Values from experiment

Q: What density has been measured for FeSi2 (tetragonal)?
A: 4.54 g/cm³.

Task: give the experimental result for Pb2.22Cu0.19Sb1.17Bi0.62S5 (Pnma, jaskolskiite, calculated from X-ray cell).
Answer: density 6.5 g/cm³

Task: give the experimental result for Al2Si2O5(OH)4 (P1, kaolinite).
Answer: density 2.63 g/cm³

Task: give the experimental result for AgCNO (fulminate).
Answer: density 4.09 g/cm³

Q: What density has been measured for Li2SO4(H2O)?
A: 2.06 g/cm³.

Task: give the experimental result for Am (300 K).
Answer: density 13.7 g/cm³

Task: give the experimental result for MoO3 (orthorhombic).
Answer: density 4.6 g/cm³

Task: give the experimental result for CaV6O16(H2O)9 (hewettite).
Answer: density 2.554 g/cm³

Task: give the experimental result for SiO2 (Cc, tridymite).
Answer: density 2.269 g/cm³

Q: What density has been measured for Ni0.897Zn0.103 (293 K)?
A: 8.92 g/cm³.

Task: give the experimental result for CuFe2O4 (spinel).
Answer: density 5.35 g/cm³

Task: give the experimental result for U (β, calculated from lattice constants, 993 K).
Answer: density 18.11 g/cm³

Q: What density has been measured for Mn0.25NbS2 (hexagonal)?
A: 4.65 g/cm³.

Q: What density has been measured for NiSeO4(H2O) (C2/c, powder, X-ray density, 298 K)?
A: 3.932 g/cm³.

Q: What density has been measured for EuS (cubic)?
A: 5.75 g/cm³.

Task: give the experimental result for Sn2P2S6 (monoclinic, second modification).
Answer: density 3.6 g/cm³

Task: give the experimental result for NaCaB5O9(H2O)8 (P-1, ulexite).
Answer: density 1.955 g/cm³

Q: What density has been measured for AlCl3 (from specific gravity, 293 K)?
A: 2.4 g/cm³.

Task: give the experimental result for C (diamond, 300 K).
Answer: density 3.53 g/cm³

Q: What density has been measured for Fe (0.05% impurities)?
A: 7.88 g/cm³.

Q: What density has been measured for CaC2?
A: 2.26 g/cm³.

Task: give the experimental result for Rb2CO3.
Answer: density 3.5 g/cm³

Q: What density has been measured for Np (orthorhombic (α), 293 K)?
A: 20.25 g/cm³.

Task: give the experimental result for Sr2CuF6 (P-4b2, powder).
Answer: density 4.29 g/cm³